Measured properties

CoNb4P (P4/mcc, Nb4CoSi type) by measurement -> unit cell a = 6.12 Å, c = 5 Å
TiU2 (P6/mmm, C32) by measurement -> unit cell a = 4.83 Å, c = 2.85 Å
H2O2 (P41212, 110 K) by measurement -> unit cell a = 4 Å, c = 7.83 Å
Cu2HgI4 (P42/nmc, tetragonal) by measurement -> unit cell a = 4.29 Å, c = 12.25 Å
La3B2N4 (orthorhombic) by measurement -> unit cell b = 6.41 Å
Nb2O5 (T (orthorhombic), 298 K) by measurement -> unit cell b = 29.18 Å
Mg3(PO4)2(H2O)8 (bobierrite) by measurement -> unit cell b = 27.65 Å, c = 4.64 Å
TlMnCl3 (Pm-3m, G0, cubic perovskite, 297 K) by measurement -> unit cell a = 5.03 Å
Ba7Nb4MoO20 (P-3m1, powder, 7H polytype, 298 K) by measurement -> unit cell a = 5.87 Å, c = 16.53 Å
BaBe2Si2O7 (barylite, orthorhombic, axes in Pnma setting) by measurement -> unit cell a = 9.82 Å, b = 11.67 Å, c = 4.69 Å
LiNi0.3133Mn0.3133Co0.3133Fe0.06O2 (powder, layered rock-salt, rhombohedral) by measurement -> unit cell a = 2.87 Å, c = 14.28 Å
Mg2PtO4 (Fd-3m, spinel) by measurement -> unit cell a = 8.52 Å
Mn0.33TaS2 (P6322) by measurement -> unit cell c = 12.7 Å
Pb2TiWO7 (Fd-3m) by measurement -> unit cell a = 10.38 Å
Si (Fd-3m, diamond cubic, in vacuum, 298 K) by measurement -> unit cell a = 5.43 Å
Cs3Rh(NO2)6 (J2_1 or related cubic structure) by measurement -> unit cell a = 11.32 Å
Au2CuZn (orthorhombic, stacking variant of AuCd type (B19)) by measurement -> unit cell a = 9.01 Å, b = 2.92 Å, c = 4.55 Å
BaCoFe6O11 (R-3m, Y-type hexagonal ferrite) by measurement -> unit cell a = 5.88 Å, c = 43.56 Å
N (P63/mmc, β, low-temperature solid) by measurement -> unit cell a = 4.05 Å, c = 6.6 Å
SiO2 (silicalite (monoclinic), a-unique setting, alpha 90.67 deg) by measurement -> unit cell a = 20.11 Å, b = 19.88 Å, c = 13.37 Å
LiCu0.5Mn1.5O4 (spinel) by measurement -> unit cell a = 8.23 Å
AlFe24O6(PO4)17(OH)12(H2O)75 (cacoxenite, hexagonal) by measurement -> unit cell a = 27.6 Å
KYbSiS4 (monoclinic) by measurement -> unit cell c = 8.57 Å
Ce (hexagonal) by measurement -> unit cell a = 3.68 Å, c = 11.86 Å